Reported measurements

Measurements on GaAs (for Te) yield a defect level below the conduction band of 5.8 meV.